Experimental results

compound & method & monoclinic angle β [°] \\
\hline
Na9(SO4)4(IO3) (hectorfloresite) & experiment & 108.92 \\